{"formula": "Sb (along a, 293 K)", "source": "experimental", "linear thermal expansion coefficient [10⁻⁶/K]": 8.4}
{"formula": "NiFe2O4 (Fd-3m, spinel, 298 K)", "source": "experimental", "linear thermal expansion coefficient [10⁻⁶/K]": 7.5}
{"formula": "TiO", "source": "experimental", "linear thermal expansion coefficient [10⁻⁶/K]": 7.6}
{"formula": "Mg (293 to 573 K)", "source": "experimental", "linear thermal expansion coefficient [10⁻⁶/K]": 28.3}
{"formula": "TiC (ceramic, typical value)", "source": "experimental", "linear thermal expansion coefficient [10⁻⁶/K]": 8.5}
{"formula": "Si3N4", "source": "experimental", "linear thermal expansion coefficient [10⁻⁶/K]": 0.8}
{"formula": "Fe (γ, fcc)", "source": "experimental", "linear thermal expansion coefficient [10⁻⁶/K]": 25}
{"formula": "In2O3 (293 K)", "source": "experimental", "linear thermal expansion coefficient [10⁻⁶/K]": 6.9}